Experimental results

composition	magnetic order (lab-measured)
TbFeO3 (perovskite)	antiferromagnetic
NdMn2Si2 (Mn sublattice, 1.8 K)	antiferromagnetic
CuCrRhSe4 (Fd-3m, spinel)	ferromagnetic
FeO(OH) (δ (feroxyhyte))	ferrimagnetic
FeO (type II fcc order)	antiferromagnetic
Pd2MnIn (Heusler, ordered, fcc type A2 order)	antiferromagnetic
Ca3FeRhO6 (antiferromagnetic in-chain Fe-Rh coupling)	antiferromagnetic
UPAs	antiferromagnetic
Fe4(Fe(CN)6)3(H2O)15 (Prussian blue)	ferromagnetic
LaFeAsO (Cmme, polycrystal, orthorhombic)	antiferromagnetic
CeSi1.80 (I41/amd, α-ThSi2 type)	ferromagnetic
Ba2Cu3O4Cl2 (polycrystal, Cu(1) and Cu(2) sublattices order separately)	antiferromagnetic